Measured properties

## Pd80Si20 (amorphous, 293 K)
Measured results
bulk modulus: 182 GPa

## Cd0.5Mn0.5Te (F-43m, zincblende)
Measured results
bulk modulus: 40 GPa

## MgSiO3 (perovskite, second-order Birch-Murnaghan fit, K'=4, 298 K)
Measured results
bulk modulus: 258 GPa

## Ba (Im-3m, bcc)
Measured results
bulk modulus: 10.5 GPa

## SiO2 (α-quartz, 298 K)
Measured results
bulk modulus: 38.46 GPa

## Al
Measured results
bulk modulus: 73.5 GPa

## ZnSnP2 (I-42d, chalcopyrite, 298 K)
Measured results
bulk modulus: 69.4 GPa

## Zn (hcp)
Measured results
bulk modulus: 70 GPa

## Li
Measured results
bulk modulus: 11.5 GPa

## Pd
Measured results
bulk modulus: 195 GPa

## C (graphite)
Measured results
bulk modulus: 36 GPa

## GeO2 (quartz type)
Measured results
bulk modulus: 30.5 GPa

## CaCO3 (adiabatic)
Measured results
bulk modulus: 74.7 GPa

## RbMnF3 (Pm-3m, cubic perovskite, adiabatic)
Measured results
bulk modulus: 68 GPa

## Cr2O3 (R-3c, corundum type, K' fixed at 4, 300 K)
Measured results
bulk modulus: 238 GPa

## CsBr (Pm-3m, CsCl type, adiabatic, 298 K)
Measured results
bulk modulus: 15.59 GPa